Measured properties

Experiments find that C (Fd-3m, diamond, type IIa, zone-centre optical phonon) has a zone-centre TO phonon of 40 THz. Experiments find that MgO (Fm-3m, rocksalt, 8 K) has a zone-centre TO phonon of 12.23 THz. Experiments find that AgBr (Fm-3m, NaCl structure) has a zone-centre TO phonon of 2.37 THz. Experiments find that AgCl (298 K) has a zone-centre TO phonon of 3.09 THz. Experiments find that BN (F-43m, zincblende) has a zone-centre TO phonon of 32 THz. Experiments find that PbTe has a zone-centre TO phonon of 1 THz. Experiment gives ZrC (zone-centre optical mode, TO and LO not distinguished) a zone-centre TO phonon of 13 THz. Experiments find that AlAs (cubic) has a zone-centre TO phonon of 10.8 THz.